Values from experiment

Ti2AlN (film, magnetron sputtered, indentation depth up to 100 nm) | measured | Young's modulus 243.14 GPa